{"formula": "Si (for As, 1300 to 1600 K)", "source": "measured", "activation energy of diffusion [kJ/mol]": 376}